Laboratory data

## Cs0.89(Fe2.97Fe0.03)(Si3.08Fe0.90Al0.02)O10(OH)2 (C2/m, tetra-ferri-annite)
Lab-measured results
pressure derivative of the bulk modulus: 21

## InAs
Lab-measured results
pressure derivative of the bulk modulus: 5

## Mg1.7Fe0.22SiH0.16O4 (Fd-3m, ringwoodite, adiabatic, hydrous, 300 K)
Lab-measured results
pressure derivative of the bulk modulus: 5.3

## Fe (Im-3m, α (bcc))
Lab-measured results
pressure derivative of the bulk modulus: 5.2

## NaCl (Fm-3m, NaCl structure, 300 K)
Lab-measured results
pressure derivative of the bulk modulus: 5.38

## Sb
Lab-measured results
pressure derivative of the bulk modulus: 5.1

## Al2O3 (ruby, ruby, Cr-doped; isothermal, from compression data)
Lab-measured results
pressure derivative of the bulk modulus: 3.24

## Al2O3
Lab-measured results
pressure derivative of the bulk modulus: 4.1